formula, source, transition pressure [kbar]
"KBr (Fm-3m, B1 (NaCl type), to B2 (CsCl type), 296 K)", measured, 18.1
"SmS (black (semiconducting), to golden metallic phase, increasing pressure)", measured, 6.5
"CeP (Fm-3m, B1, to B1 with delocalized f electrons (isostructural))", measured, 90
"CaMgGe2O6 (diopside, decomposes to CaGeO3 garnet + MgGeO3 ilmenite, approximate, 973 K)", measured, 80
"CaCO3 (calcite II, to calcite III)", measured, 18
"RbBr (Fm-3m, rock salt, to CsCl structure, 298 K)", measured, 4.5
"Sm0.85Pr0.15S0.85Se0.15 (polycrystal, NaCl type, semiconducting, to metallic phase, discontinuous, 300 K)", measured, 7